formula, source, elastic constant C33 [GPa]
"FeGe2 (tetragonal, 293 K)", measured, 249.4
"Be (hexagonal, 75 K)", measured, 342.2